Values from experiment

[experimental] SiO2 (amorphous, fused quartz, very long waves): static permittivity = 3.8
[experimental] KH2PO4 (free (unclamped), along c): static permittivity = 21
[experimental] InP (approximate, microwave substrate): static permittivity = 12
[experimental] LiNbO3 (R3c, unclamped, near-stoichiometric, along c): static permittivity = 42
[experimental] Ba0.39Sr0.61Nb2O6: static permittivity = 750
[experimental] PbSe (Fm-3m, rock-salt): static permittivity = 231
[experimental] GaSb (F-43m, zinc blende, 300 K): static permittivity = 16
[experimental] Y2O3 (cubic, 293 K): static permittivity = 13
[experimental] CsCl (Pm-3m, CsCl structure, 75 K): static permittivity = 6.8
[experimental] Ce2Zr2.94Ba0.02Nb0.04(MoO4)9 (R-3c, ceramic, trigonal, microwave frequency, sintered at 675 C): static permittivity = 10
[experimental] CdS (P63mc, wurtzite, one of two values listed): static permittivity = 8.4
[experimental] BaLa4Ti4O15 (P-3c1, ceramic, hexagonal perovskite, at microwave frequency): static permittivity = 46
[experimental] TiO2 (film, 19 nm LPCVD film on Si, MOSFET gate dielectric): static permittivity = 30
[experimental] Pb0.7Ca0.3TiO3 (film, perovskite, constant stress (free), along polarisation direction): static permittivity = 270
[experimental] CaF2 (Fm-3m, fluorite): static permittivity = 6.8
[experimental] Al2O3 (R-3c, sapphire, at 1 kHz, along c, 300 K): static permittivity = 12
[experimental] TlCl (low temperature): static permittivity = 38
[experimental] KH2PO4 (along c): static permittivity = 22
[experimental] BaTiO3 (ceramic, approximate, 298 K): static permittivity = 1500
[experimental] CaTiO3 (ceramic, orthorhombic perovskite, microwave frequency, 298 K): static permittivity = 170
[experimental] Ca2LaNbO6 (ceramic, at microwave frequency): static permittivity = 23
[experimental] BaSO4 (at 400 MHz (75 cm wavelength)): static permittivity = 10
[experimental] ZnSe (cubic, 773 K): static permittivity = 9.9
[experimental] SrCO3: static permittivity = 8.9